Reported measurements

According to lab measurements, Ta0.985O0.015 (oxygen in solution in Ta, from smoothed data, 273 K) has a resistivity of 23 μΩ cm.
In the laboratory, Ag0.297Pd0.703 (nominal composition, converted from wt%) shows a resistivity of 40 μΩ cm.
According to lab measurements, Ga (polycrystal, 293 K) has a resistivity of 15 μΩ cm.
According to lab measurements, Fe81B13Si4C2 (amorphous) has a resistivity of 125 μΩ cm.
In the laboratory, Sm (rhombohedral, 295 K) shows a resistivity of 100 μΩ cm.
According to lab measurements, Co9S8 (given as conductivity, 300 K) has a resistivity of 345 μΩ cm.
According to lab measurements, Ta2AlC (273 K) has a resistivity of 23 μΩ cm.
According to lab measurements, Ta2Al has a resistivity of 462 μΩ cm.
According to lab measurements, Cu (residual resistivity subtracted, 80 K) has a resistivity of 0.21 μΩ cm.
In the laboratory, TiC (NaCl type, 298 K) shows a resistivity of 68 μΩ cm.
According to lab measurements, Pt (listed as dc conductivity, 298 K) has a resistivity of 10 μΩ cm.
According to lab measurements, Pb (conductivity, 273 K) has a resistivity of 19 μΩ cm.
In the laboratory, Au (heading says room temperature, text says near 0 C) shows a resistivity of 2 μΩ cm.
According to lab measurements, Pt0.552Rh0.448 (polycrystal, 30 wt% Rh, annealed wire, 293 K) has a resistivity of 19 μΩ cm.
According to lab measurements, Au0.899Pt0.101 has a resistivity of 12 μΩ cm.
In the laboratory, Pt (99.99+% pure, 293 K) shows a resistivity of 11 μΩ cm.
According to lab measurements, Ag (293 K) has a resistivity of 1.7 μΩ cm.
In the laboratory, Ag (conductivity, 999.8 fine, 291 K) shows a resistivity of 1.6 μΩ cm.
In the laboratory, Sn (printed as conductivity) shows a resistivity of 11 μΩ cm.
According to lab measurements, Bi2Sr2CaCu2O8 (Bi2212, approximate value, doping dependent, in the basal plane, 300 K) has a resistivity of 100 μΩ cm.
In the laboratory, Nd shows a resistivity of 65 μΩ cm.
In the laboratory, Fe79B16Si5 (amorphous, metallic glass 2605-3) shows a resistivity of 125 μΩ cm.
In the laboratory, Cu (Fm-3m, fcc) shows a resistivity of 1.6 μΩ cm.
According to lab measurements, W has a resistivity of 5.5 μΩ cm.